Experimental results

## Fe3O4 (inverse spinel)
Experimental results
Curie temperature: 860 K

## Zn0.3221Ni0.5925Cu0.1005Fe1.9899O4 (Fd-3m, spinel)
Experimental results
Curie temperature: 660 K

## Tb0.6Dy0.4Al2 (in a field of 19 kOe)
Experimental results
Curie temperature: 99 K

## EuFe4P12 (approximate)
Experimental results
Curie temperature: 100 K

## FeOOH (feroxyhyte (δ'))
Experimental results
Curie temperature: 440 K

## RbNiF3 (ferrimagnetic ordering temperature)
Experimental results
Curie temperature: 139 K

## PdMnSb
Experimental results
Curie temperature: 535 K

## FeCoNiAl0.2Si0.2 (as-cast, arc-melted)
Experimental results
Curie temperature: 883 K

## Fe80B10Zr10 (amorphous)
Experimental results
Curie temperature: 382 K

## MnCo0.97Ge1.03 (P63/mmc, polycrystal, Ni2In type)
Experimental results
Curie temperature: 280 K

## Sm2S3 (Pnma, α, weak ferromagnetic, lower of two successive transitions)
Experimental results
Curie temperature: 1.9 K

## PrPt2 (Fd-3m, C15 Laves)
Experimental results
Curie temperature: 7.7 K

## CuFe2O4 (slowly cooled)
Experimental results
Curie temperature: 743 K

## NdIr2 (Fd-3m, cubic Laves)
Experimental results
Curie temperature: 12 K

## CdCr2Se4
Experimental results
Curie temperature: 130 K

## Fe5Si3
Experimental results
Curie temperature: 381 K

## Y1.2Ce0.8Fe17 (R-3m, rhombohedral Th2Zn17 type)
Experimental results
Curie temperature: 253 K

## Fe2.09N (ε-Fe2N, hexagonal)
Experimental results
Curie temperature: 103 K

## NdNi4B (orthorhombic structure)
Experimental results
Curie temperature: 11 K

## Ni2MnGa (stoichiometric, approximate value)
Experimental results
Curie temperature: 376 K

## YbFe2 (polycrystal, cubic, in 5000 Oe)
Experimental results
Curie temperature: 543 K

## Fe0.7Co0.3Ti
Experimental results
Curie temperature: 36 K

## Co60B24C16 (amorphous)
Experimental results
Curie temperature: 366 K

## Ni75Al12Fe13 (powder, disordered fcc γ, disordered by ball milling, approximate, extrapolated from lower-temperature magnetisation at 2 kOe)
Experimental results
Curie temperature: 550 K

## Fe0.894V0.106
Experimental results
Curie temperature: 1078 K

## NiZn(Fe2O4)2 (Ferroxcube ferrite, nominal composition)
Experimental results
Curie temperature: 523 K

## Ni80Si10B10 (amorphous, approximate, melt-spun ribbon)
Experimental results
Curie temperature: 110 K

## Sc2FeRh5B2
Experimental results
Curie temperature: 450 K

## Ni54.3Mn20.5Ga25.2
Experimental results
Curie temperature: 341 K

## Na5Cr3F14 (chiolite)
Experimental results
Curie temperature: 18 K

## MnAs (P63/mmc, NiAs type, on heating)
Experimental results
Curie temperature: 318 K

## Fe3C (cementite, DO11)
Experimental results
Curie temperature: 483 K